Measured properties

composition & method & refractive index \\
\hline
Sb (film, at 195 nm, evaporated) & experiment & 0.6246 \\
KCl (at 589 nm, relative to air, 293 K) & experiment & 1.4904 \\
SiO (at 10000 nm) & experiment & 1.9 \\
Sb (at 656 nm, bulk metal) & experiment & 3.08 \\
Fe3(OH)3(PO4)2(H2O)5 (at 589 nm, least principal value) & experiment & 1.662 \\
CdTe (film, at 600 nm, evaporated layer) & experiment & 3.3 \\
CdS (at 535 nm, along c) & experiment & 2.637 \\
LiF (at 79.99 nm) & experiment & 1 \\
RbCl (Fm-3m, at 656 nm, rock-salt) & experiment & 1.4903 \\
SiO2 (amorphous, at 564 nm, glass) & experiment & 1.459 \\
Pb3Ge(SO4)2(OH)6(H2O)3 (at 589 nm, fleischerite, in the basal plane) & experiment & 1.747 \\
Si3N4 (amorphous, film, LPCVD, contains 4-8 at.% H) & experiment & 2.01 \\
Ca3Fe2(SiO4)3 (Ia-3d, at 589 nm, andradite, garnet, synthetic) & experiment & 1.887 \\
Mn3(PO4)B(OH)6 (at 589 nm, seamanite, middle principal value) & experiment & 1.663 \\
CaAl4O7 (at 589 nm, greatest principal value) & experiment & 1.651 \\
K2CO3(H2O)2 (at 589 nm, monoclinic, middle principal value) & experiment & 1.432 \\
CdS (P63mc, at 1400 nm, hexagonal (greenockite), along c) & experiment & 2.314 \\
CsBr (at 589 nm, cubic, 298 K) & experiment & 1.6984 \\
As2Se3 (amorphous, at 3000 nm, glass) & experiment & 2.769 \\
Ge (film, at 600 nm, evaporated) & experiment & 4.5 \\
KMn10Si12O30(OH)12 (at 589 nm, parsettensite, along c) & experiment & 1.546 \\
LiB3O5 (at 1100 nm, greatest principal value) & experiment & 1.6045 \\
LiNbO3 (R3c, at 600 nm, along c, 298 K) & experiment & 2.2083 \\
Au (film, at 400 nm, evaporated on glass, annealed or aged) & experiment & 1.45 \\